- FeTe0.95 (powder, doublet I of two, for Fe, 298 K): quadrupole splitting (measured) 0.33 mm/s
- Fe4N (γ', face-centre Fe site I, intensity 2, for Fe, 298 K): quadrupole splitting (measured) 0.22 mm/s
- SrFe10O19 (P63/mmc, powder, magnetoplumbite, 4f1 site, nominal Fe-deficient composition, for Fe, 298 K): quadrupole splitting (measured) 0.15 mm/s
- Na2MnFeF7 (two Fe sites unresolved, for Fe, 158 K): quadrupole splitting (measured) 0.527 mm/s